Experimental results

Researchers measured NaCl (for Zn, 810 to 1000 K) and found that its activation energy of diffusion is 94.5 kJ/mol.

Researchers measured Fe0.8959Mn0.1041 (polycrystal, for Mn, 983 to 1573 K) and found that its activation energy of diffusion is 266.7 kJ/mol.

Researchers measured Au (for Ag, 943 to 1281 K) and found that its activation energy of diffusion is 168.3 kJ/mol.

When Fe (α, chemical diffusion, over solid solution range, for Mo, 1063 to 1458 K) is measured, the activation energy of diffusion is 251.2 kJ/mol.

When Si (for P, 1300 to 1600 K) is measured, the activation energy of diffusion is 364 kJ/mol.

When Ag (for Cu, 983 to 1223 K) is measured, the activation energy of diffusion is 193 kJ/mol.

Researchers measured UO2 (for O, 1051 to 1520 K) and found that its activation energy of diffusion is 248.1 kJ/mol.

When Al2O3 (R-3c, α, bulk diffusion, attributed to interstitial migration, for Ag) is measured, the activation energy of diffusion is 331 kJ/mol.

Researchers measured Ni (for B) and found that its activation energy of diffusion is 96.5 kJ/mol.

When Si (for Li, 700 to 1100 K) is measured, the activation energy of diffusion is 62.7 kJ/mol.

When Pd0.8Ag0.2 (for H) is measured, the activation energy of diffusion is 22.3 kJ/mol.

When Ca (Im-3m, bcc, for C) is measured, the activation energy of diffusion is 97.6 kJ/mol.